Laboratory data

Experiment gives V2GeC (along c) a linear thermal expansion coefficient of 15.8 10⁻⁶/K.
Experiment gives Ni75Al18Ti7 (1273 to 1473 K) a linear thermal expansion coefficient of 18.4 10⁻⁶/K.